Laboratory data

Rb2Cd2(SO4)3 (II, 123 K) | experimental | unit cell a = 10.35 Å, b = 10.34 Å, c = 10.35 Å
Sc6Ni16Ge7 (Fm-3m, Mg6Cu16Si7 type) | experimental | unit cell a = 11.6 Å
Ca (Im-3m, γ (bcc), phase stable above 1010 K) | experimental | unit cell a = 4.48 Å
Al2O3 (α (sapphire)) | experimental | unit cell a = 4.76 Å, c = 13 Å
Rb2NaMoF6 (Fm-3m, powder, elpasolite) | experimental | unit cell a = 8.63 Å
ZrZn6 (orthorhombic) | experimental | unit cell a = 17.8 Å, b = 12.5 Å, c = 8.68 Å
Ni44.6Mn29.1Ga20.1Co6.2 (tetragonal nonmodulated martensite, above 379 K transition, b = c, a is the unique axis) | experimental | unit cell b = 5.54 Å, c = 5.54 Å
Cu2ZnSnSe4 (powder) | experimental | unit cell a = 5.7 Å, c = 11.35 Å
Hg5Ga2Se8 (cubic) | experimental | unit cell a = 11.69 Å
MgAl2O4 (Fd-3m, powder, spinel, quenched from 1273 K, 294 K) | experimental | unit cell a = 8.08 Å
Fe2SiO4 (olivine) | experimental | unit cell a = 4.82 Å, b = 10.48 Å, c = 6.09 Å
Ho2BC3 (powder, primitive tetragonal, low-temperature modification, stable at 1500 C) | experimental | unit cell a = 3.57 Å, c = 24.51 Å
Ta2C (α, hexagonal) | experimental | unit cell a = 3.09 Å
Gd6Fe23 (Fm-3m, Th6Mn23 type) | experimental | unit cell a = 12.13 Å
KCa3Nb3TiO13 | experimental | unit cell a = 3.84 Å, b = 3.86 Å, c = 37.27 Å
GdSrFeO4 (I4/mmm, K2NiF4 type) | experimental | unit cell a = 3.85 Å, c = 12.55 Å